KHF2 (tetragonal, 298 K) by measurement -> density 2.37 g/cm³
Ra (bcc, 293 K) by measurement -> density 5.5 g/cm³
MgAl2O4 (spinel, specific gravity, natural mineral, 298 K) by measurement -> density 3.55 g/cm³
AgInS2 (P63mc, wurtzite) by measurement -> density 4.83 g/cm³
CaMnSi2O6 (bustamite) by measurement -> density 3.3 g/cm³
NaNiFe2(AsO4)3 (P21/c, X-ray density) by measurement -> density 3.42 g/cm³
I2 (Cmce, orthorhombic, 333 K) by measurement -> density 4.886 g/cm³
Se (α-monoclinic) by measurement -> density 4.39 g/cm³